Reported measurements

composition & method & Vickers hardness [GPa] \\
\hline
Mo0.972Si0.028 (Im-3m, bcc, 298 K) & experiment & 8.51 \\
MgAl2O4 (spinel) & experiment & 12.7 \\
SiC & experiment & 20 \\
MoB2 (P6/mmm, AlB2 type) & experiment & 12.55 \\
ZrP2O7 (ceramic, about 96% dense) & experiment & 4.5 \\
C (Fd-3m, diamond) & experiment & 100 \\
NaCl & experiment & 0.24 \\
NbN (298 K) & experiment & 13.3 \\
TiN (ceramic, load 5 N, 98% dense, high-pressure sintered from 80 nm powder, 293 K) & experiment & 14.5 \\
Si3N4 (ceramic, 2.5 kg load) & experiment & 14 \\
MgAl2O4 (Fd-3m, ceramic, spinel, 94.7% dense, 0.77 um grains, conventionally sintered) & experiment & 7.26 \\
(ZrO2)0.97(Y2O3)0.03 (ceramic, tetragonal, 99.9% dense, grain size 0.78 um, traces of cubic phase) & experiment & 12.1 \\
TiB2 (hexagonal, load 0.05 kgf) & experiment & 34 \\
BeO (ceramic) & experiment & 12 \\
SiC (F-43m, ceramic, 3C, nanocrystalline, 10 nm average grain size, asymptotic value, sintered at 25 GPa and 1400 C) & experiment & 41.5 \\
CuAl (polycrystal, η, 49 N load) & experiment & 6.1 \\